Experimental results

formula	linear thermal expansion coefficient (experimental) [10⁻⁶/K]
Al4.5Si1.5O9.75 (mullite, along b, 573 to 1273 K)	6
Pr2Fe14B (P42/mnm, mean linear, from Curie temperature to 1000 K)	16
(CaO)3(SiO2)2(H2O)3 (afwillite, derived from measurements in oblique directions, along c, 298 K)	5.8
Pb (commercially pure, 293 K)	29
AlN (ceramic, sintered substrate, 298 to 673 K)	4.1
Ga2O3 (β, along [010], 650 K)	8.3
NbC (fcc)	6.9
PbF2 (approximate value)	30
MgO (Fm-3m, rock salt, 283 K)	9.8
LiB3O5 (smoothed by quadratic fit in temperature, along c, 273 K)	-95
SiC (ceramic, α, sintered, 973 to 2273 K)	5.3
Pb (fcc, 298 K)	29
Al2O3 (ceramic, 99.5% alumina, sintered, not fully dense, 298 to 473 K)	6.3
Ti (polycrystal, α, random orientation, most probable value from several measurements, 298 K)	8.5
ZnAl2O4 (gahnite, 298 K)	5.9
Fe3O4 (magnetite, 298 K)	8.4
BN (ceramic, hexagonal, hot-pressed, 97% BN, parallel to molding pressure, 297 to 623 K)	10
Pr (P63/mmc, polycrystal, double c.p.h., 293 K)	5.4
SiO2 (amorphous, fused silica, 273 K)	0.3
Ce (Fm-3m, fcc, 298 K)	7.1
LiCaAlF6 (P-31c, colquiriite, Cr3+-doped, along c)	3.6
NaAlSi3O8 (albite, along c)	5.2
Nb2O5 (H, along a, 273 to 1273 K)	5.6
C (pyrolytic carbon, pyrolytic carbon, high-temperature CVD, along c, 773 K)	25